La0.38Eu0.29Ca0.33MnO3 (Pnma, polycrystal, orthorhombic Pbnm, relative to Eu2O3, for Eu) was studied experimentally, and its isomer shift equals 0.5 mm/s.
FeOOH (β, vs alpha-Fe; doublet with 38.6% of area, for Fe, 298 K) was studied experimentally, and its isomer shift equals 0.39 mm/s.